YFeO3 (powder, perovskite, relative to alpha-Fe at room temperature; in milled and annealed mixture, for Fe, 298 K) | measured | isomer shift 0.37 mm/s
K3Fe(CN)6 (relative to stainless steel, for Fe) | measured | isomer shift 0 mm/s
K0.9Na0.1Al1.7Fe0.2Mg0.1AlSi3O10(OH)2 (mica, against Fe metal; octahedral Fe2+, 5% of area, for Fe, 298 K) | measured | isomer shift 1.14 mm/s
Fe0.748Al0.252 (disordered bcc, mean, relative to alpha-Fe, disordered alloy, for Fe) | measured | isomer shift 0.096 mm/s
ZnFe2O4 (Fd-3m, spinel, centre shift including second-order Doppler shift, relative to wurtzite ZnO, A site, for Zn) | measured | isomer shift -0.00572 mm/s
CsBr (relative to BaAl4, converted from 133Ba/CaF2 reference via CsCl, for Cs, 4.2 K) | measured | isomer shift -0.264 mm/s
AuZn (relative to Au in Pt (197Au, 77 keV), for Au) | measured | isomer shift 1.37 mm/s
Fe (Im-3m, powder, α, against α-Fe at 298 K, for Fe, 298 K) | measured | isomer shift 0.001 mm/s
SnBr2 (relative to BaSnO3 source at room temperature, for Sn, 80 K) | measured | isomer shift 3.95 mm/s
IrBr3(H2O) (193Ir 73 keV line, against 193Os/Os source, for Ir, 4.2 K) | measured | isomer shift -2.597 mm/s
Ba2FeMoO6 (polycrystal, cubic double perovskite, against metallic iron; Fe neighbouring mis-site defect, annealed 1300 C, for Fe, 10 K) | measured | isomer shift 0.65 mm/s
CsI (129I 27.8 keV, against CuI, for I) | measured | isomer shift 0.007 mm/s
Fe (relative to sodium nitroprusside, for Fe, 295 K) | measured | isomer shift 0.25 mm/s
NpPd2Ge2 (I4/mmm, powder, ThCr2Si2 type, versus NpAl2, for Np, 80 K) | measured | isomer shift 19.48 mm/s
Y2Fe14B (8j2 site, vs alpha-Fe, for Fe, 298 K) | measured | isomer shift 0.05 mm/s
Fe0.5Co0.5 (powder, relative to metallic iron; mechanically alloyed, nanocrystalline, for Fe, 298 K) | measured | isomer shift 0.042 mm/s
K2Os(CN)5NO(H2O) (189Os 36.2 keV transition, relative to 189Ir metal source, for Os) | measured | isomer shift 0.59 mm/s
Gd5Ge2Si1.54Sn0.46 (P21/c, monoclinic Gd5Si2Ge2 type, against CaSnO3; site A, 78% area, for Sn, 298 K) | measured | isomer shift 1.912 mm/s
Ag (dilute Au impurity in host, extrapolated to zero Au content, relative to Au metal, for Au, 4.2 K) | measured | isomer shift 2.1 mm/s
Sn (β, relative to BaSnO3 source, source also cooled, for Sn, 80 K) | measured | isomer shift 2.533 mm/s
Co2Si (orthorhombic, against alpha-Fe, absorber convention, 57Fe probe, average over two Co sites, for Fe) | measured | isomer shift 0.17 mm/s
TlFe(SO4)2(H2O)12 (relative to Fe metal, for Fe, 87 K) | measured | isomer shift 0.47 mm/s
Eu0.1WO3 (relative to Eu2O3, for Eu, 298 K) | measured | isomer shift -1.3 mm/s
SnS (herzenbergite, against SnO2; Sn2+, for Sn, 298 K) | measured | isomer shift 3.23 mm/s